Experimental results

| composition | diffusion prefactor D0 [cm²/s], experimental |
|---|---|
| Pb (polycrystal, for Co, 383 to 573 K) | 0.009 |
| Zn (for In, in the basal plane, 444 to 689 K) | 0.14 |